By experiment, one obtains for Mn7SiO12 (I41/acd, at 465 nm, braunite, polished section, along a) a reflectance of 20.4 %.

Measurements on CaSb10O10S6 (C2/c, at 589 nm, sarabauite, R2, polished section) yield a reflectance of 23.5 %.

By experiment, one obtains for NiAs (at 400 nm, nickeline, R1, polarised minimum) a reflectance of 41.4 %.

By experiment, one obtains for Cs (at 455 nm) a reflectance of 44.2 %.

Measurements on Cu5FeS4 (bornite, white light (3050 K source), relative to pyrite 54.5%, 298 K) yield a reflectance of 21.9 %.

Measurements on PbS (Fm-3m, galena, visible light in air) yield a reflectance of 43.1 %.

By experiment, one obtains for Se (P3121, at 640 nm, trigonal, R2, maximum of anisotropic section) a reflectance of 33.3 %.

By experiment, one obtains for Au (film, at 400 nm, fresh vacuum-evaporated surface) a reflectance of 38.7 %.

Measurements on PbTeCl2 (at 700 nm, kolarite, R2, maximum) yield a reflectance of 29.5 %.

Measurements on Cu3BiS3 (P212121, at 580 nm, wittichenite, R1, minimum polarisation) yield a reflectance of 33.5 %.

By experiment, one obtains for Ag4Pd3Te4 (at 700 nm, sopcheite, R1 of anisotropic polished section) a reflectance of 45.6 %.

Measurements on Co (at 563.5 nm, along c) yield a reflectance of 64.2 %.

Measurements on Pt (film, at 600 nm, freshly evaporated opaque film) yield a reflectance of 75.2 %.

By experiment, one obtains for NiS2 (at 546 nm, vaesite) a reflectance of 30.7 %.

Measurements on Ni (film, at 600 nm, normal incidence, mirror coating) yield a reflectance of 65 %.

By experiment, one obtains for Al (film, at 800 nm) a reflectance of 86.7 %.

By experiment, one obtains for PbCO3 (at 22000 nm, cerussite, along c) a reflectance of 7.9 %.

By experiment, one obtains for Cu5FeS4 (bornite, in air, visible light, rounded) a reflectance of 18.5 %.

By experiment, one obtains for CoAsS (at 650 nm, cobaltite) a reflectance of 53.2 %.

By experiment, one obtains for CoAs3 (skutterudite, red light, natural mineral) a reflectance of 51 %.

Measurements on FeSb2S4 (at 400 nm, berthierite, R2, polished section) yield a reflectance of 43 %.

Measurements on Cu5Se4 (at 640 nm, athabascaite, R2, maximum for polarised light) yield a reflectance of 24.2 %.

Measurements on Cu12Sb4S13 (I-43m, at 700 nm, tetrahedrite, natural mineral, polished section) yield a reflectance of 30.4 %.

Measurements on Rh (film, at 400 nm) yield a reflectance of 77.4 %.